[measured] GaN (Ga 3d, for Ga): core-level binding energy = 19.54 eV
[measured] Al2O3 (1s, may include charging shift, for Al): core-level binding energy = 1561.2 eV
[measured] Tc (4p1/2, for Tc): core-level binding energy = 42.3 eV
[measured] Ce (4s, for Ce): core-level binding energy = 290 eV
[measured] YBa2Cu3O7 (film, Ba 3d5/2, bulk component, for Ba, 298 K): core-level binding energy = 778.6 eV
[measured] Na3FeF6 (P21/c, powder, cryolite type, Tb 4d, Tb dopant at 18%, for Tb): core-level binding energy = 152 eV
[measured] Mg (2p3/2, for Mg): core-level binding energy = 49.8 eV
[measured] SrTiO3 (Pm-3m, cubic perovskite, O 1s, main fitted peak, before Ar+ etching, for O, 298 K): core-level binding energy = 529.19 eV
[measured] C (Fd-3m, polycrystal, diamond, 1s, as-grown hydrogenated CVD surface, p-type surface layer, Au calibration, for C): core-level binding energy = 285.5 eV
[measured] ZrO2 (O 1s, for O): core-level binding energy = 530.1 eV
[measured] Al2Si2O5(OH)4 (halloysite, 2p, some interlayer water present, for Si): core-level binding energy = 103.2 eV
[measured] Sb2O5 (Sb 3d5/2, surface oxide on Ge-Sb-Te-based film, for Sb): core-level binding energy = 530.4 eV